What is the bandgap of UFe4P12? It is approximately 0.05 eV.

What is the bandgap of triuranium silicide (U3Si)? It has none, as it is a metal.

Uranous oxide (UO2) ($E_g$ = 2.1 eV) is a semiconductor.

For UCu2Sn, the bandgap is zero.

URh2Ge2 is a metallic conductor, and has no bandgap.

UMn2 is a metallic conductor, and has no bandgap.